Values from experiment

| compound | saturation magnetisation [T], experimental |
|---|---|
| Fe (99.8% industrial pure iron, 298 K) | 2.2 |
| Ni0.8Zn0.2Fe2O4 (ceramic, commercial ferrite, nominal composition, may have minor additions) | 0.39 |
| ZnO (film, 48 nm thick, sputtered, maximum reported) | 0.0044 |
| Y0.9Gd1.2Tm0.9Fe4.6Al0.1Ga0.3O12 (Ia-3d, film, garnet, 298 K) | 0.025 |
| Co (intrinsic saturation induction B-H) | 1.8 |
| Ba2Zn2Fe12O22 (Y-type hexaferrite, 298 K) | 0.28 |
| Sm0.5Y0.5FeO3 (orthorhombic perovskite, canted magnetic structure, 293 K) | 0.011 |
| Fe40Ni40B20 (amorphous) | 1 |
| Fe7S8 (pyrrhotite, approximate, spontaneous, pyrrhotite) | 0.1 |
| Fe (extrapolated to 0 K, 0 K) | 2.2 |
| TbFeO3 (orthoferrite (perovskite), weak net moment of canted antiferromagnet, 298 K) | 0.014 |
| Fe (α, extrapolated to 0 K, 0 K) | 2.2 |
| Fe78B22 (amorphous, film, sputtered, 298 K) | 1.6 |
| Fe (298 K) | 2.2 |
| Fe2O3 (hematite (α), weak parasitic ferromagnetism, approximate) | 0.0028 |
| Fe3O4 (Fd-3m, spinel, 0 K) | 0.64 |
| Fe0.717Al0.283 (bcc, 16 wt% Al) | 0.78 |
| Ni (approximate saturation flux density) | 0.6 |
| Ni3Mn (Pm-3m, L1_2) | 1 |
| Fe3.7Co67.3Cr4Si16B9 (amorphous) | 0.5 |
| Co (γ) | 1.8 |
| Fe2O3 (γ) | 0.5 |
| La2Co14B (298 K) | 1 |
| Mn2Sb (293 K) | 0.29 |
| Y3Fe5O12 (film, garnet, 9 nm thick PLD film on Gd3Ga5O12) | 0.13 |
| BaFe12O19 (M-type hexagonal ferrite) | 0.42 |
| CoPt (298 K) | 1 |
| Eu1.9Gd1.1Al0.5Fe4.5O12 (Ia-3d, garnet, flux-grown) | 0.016 |
| CuFe2O4 (polycrystal, 288 K) | 0.35 |
| CrO2 (powder, acicular recording particles) | 0.5 |
| Co (low-temperature saturation value) | 1.8 |
| Fe67Co18B15 (amorphous, saturation induction, metallic glass, 298 K) | 1.8 |